As measured, KI (Fm-3m, NaCl type) is found to have a zone-centre TO phonon of 100 cm⁻¹.

As measured, Al0.54Ga0.46As (GaAs-like mode) is found to have a zone-centre TO phonon of 261.8 cm⁻¹.

LiH (6Li isotope) was studied experimentally, and its zone-centre TO phonon equals 592 cm⁻¹.

As measured, GaN (α, A1, along c) is found to have a zone-centre TO phonon of 530 cm⁻¹.

As measured, KF is found to have a zone-centre TO phonon of 191.1 cm⁻¹.

CsCl (Pm-3m, CsCl type) was studied experimentally, and its zone-centre TO phonon equals 99 cm⁻¹.

As measured, NaI (290 K) is found to have a zone-centre TO phonon of 115.5 cm⁻¹.

BP (zincblende) was studied experimentally, and its zone-centre TO phonon equals 799 cm⁻¹.

ZnO (P63mc, wurtzite, E1, in the basal plane) was studied experimentally, and its zone-centre TO phonon equals 406 cm⁻¹.

As measured, InN (F-43m, film, 2.1e+19 carriers per cm³, zincblende) is found to have a zone-centre TO phonon of 468.9 cm⁻¹.

As measured, KBr is found to have a zone-centre TO phonon of 116 cm⁻¹.

C (Fd-3m, polycrystal, diamond, CVD diamond) was studied experimentally, and its zone-centre TO phonon equals 1332 cm⁻¹.

C (film, diamond, polycrystalline CVD film, boron-doped) was studied experimentally, and its zone-centre TO phonon equals 1332 cm⁻¹.

As measured, LiBr (Fm-3m, film, NaCl structure, 200 K) is found to have a zone-centre TO phonon of 179 cm⁻¹.

LiF was studied experimentally, and its zone-centre TO phonon equals 303 cm⁻¹.

GaN (wurtzite, E1, extrapolated to 0 K, 0 K) was studied experimentally, and its zone-centre TO phonon equals 561.2 cm⁻¹.

GaN (P63mc, film, wurtzite, E1, 1 um layer on sapphire, 298 K) was studied experimentally, and its zone-centre TO phonon equals 560 cm⁻¹.

As measured, Mg0.51Zn0.49O (film, cubic, higher-frequency, stronger of two TO modes) is found to have a zone-centre TO phonon of 440 cm⁻¹.

NaI (Fm-3m, NaCl type) was studied experimentally, and its zone-centre TO phonon equals 117 cm⁻¹.

As measured, CsI is found to have a zone-centre TO phonon of 61.5 cm⁻¹.

GaN (film, E1, in the basal plane) was studied experimentally, and its zone-centre TO phonon equals 559.1 cm⁻¹.

As measured, AlAs (zincblende) is found to have a zone-centre TO phonon of 364 cm⁻¹.

As measured, ZnSe (film, in ZnMnSe/ZnSe superlattice sample on GaAs) is found to have a zone-centre TO phonon of 206 cm⁻¹.

KCl (298 K) was studied experimentally, and its zone-centre TO phonon equals 144 cm⁻¹.

SrSe was studied experimentally, and its zone-centre TO phonon equals 141 cm⁻¹.

TlI (Pm-3m, CsCl type) was studied experimentally, and its zone-centre TO phonon equals 52 cm⁻¹.

GaSb (F-43m, zincblende, unstrained, 298 K) was studied experimentally, and its zone-centre TO phonon equals 225.4 cm⁻¹.

As measured, InAs (F-43m, zincblende) is found to have a zone-centre TO phonon of 217 cm⁻¹.

RbCl (Fm-3m, NaCl structure) was studied experimentally, and its zone-centre TO phonon equals 118 cm⁻¹.

SiC (film, zincblende, laser-ablated 108 nm film on Si) was studied experimentally, and its zone-centre TO phonon equals 799 cm⁻¹.

SrS (Fm-3m, NaCl type) was studied experimentally, and its zone-centre TO phonon equals 194 cm⁻¹.

As measured, CdS (P63mc, wurtzite, A1) is found to have a zone-centre TO phonon of 233.5 cm⁻¹.